Experimental results

formula, source, magnetic order
V2O3 (low-temperature semiconducting phase), lab-measured, antiferromagnetic
"Fe2O3 (γ, maghemite, defect spinel)", lab-measured, ferrimagnetic
"Fe1.14Cr1.72Ti0.14O4 (Fd-3m, spinel)", lab-measured, ferrimagnetic
"YTiO3 (perovskite, GdFeO3 type)", lab-measured, ferromagnetic
EuCr0.5Ta0.5O3 (perovskite), lab-measured, ferrimagnetic
LiMn1.5Fe0.5O4 (spinel), lab-measured, antiferromagnetic
TbRhO3 (orthorhombic), lab-measured, antiferromagnetic
TbRhSn, lab-measured, antiferromagnetic
"La0.67Ba0.22Sr0.11Mn0.8Fe0.2O3 (Pnma, polycrystal)", lab-measured, ferromagnetic
"Fe2O3 (α, below the Morin transition)", lab-measured, antiferromagnetic
"CrF2 (monoclinic, rutile-related)", lab-measured, antiferromagnetic
La2CuRuO6 (P21/c), lab-measured, ferrimagnetic
Fe (bcc), lab-measured, ferromagnetic
Sr2CrReO6 (B-site ordered perovskite), lab-measured, ferrimagnetic
Co5As2, lab-measured, ferromagnetic
"Fe72Al18Si10 (Im-3m, powder, bcc, disordered, mechanically alloyed, 298 K)", lab-measured, ferromagnetic
"ErCu3Fe4O12 (Pn-3, A-site-ordered quadruple perovskite)", lab-measured, ferrimagnetic
UCu2P2, lab-measured, ferromagnetic
"Pr0.5Sr0.5MnO3 (A-type, ferromagnetic metal at higher temperature)", lab-measured, antiferromagnetic
UAs, lab-measured, antiferromagnetic
CaMn2O4, lab-measured, antiferromagnetic
"USnPt (F-43m, MgAgAs type)", lab-measured, antiferromagnetic
FeN (below 100 K), lab-measured, antiferromagnetic
Er2Fe9Co5B, lab-measured, ferrimagnetic
CuBrBa2Ta3O10 (P4/mmm), lab-measured, antiferromagnetic
"GdCu3Mn4O12 (Im-3, A-site-ordered perovskite)", lab-measured, ferrimagnetic
"GdCd (Pm-3m, CsCl type, sample with excess rare earth)", lab-measured, ferromagnetic
"Na0.78CoO2 (γ, A-type, below 22 K, composition approximate)", lab-measured, antiferromagnetic
GdCo10Fe2B6 (R-3m), lab-measured, ferrimagnetic
Y2Co7, lab-measured, ferromagnetic
"DyP (Fm-3m, NaCl type)", lab-measured, antiferromagnetic
Nd2PdGe3 (AlB2-derived hexagonal), lab-measured, ferromagnetic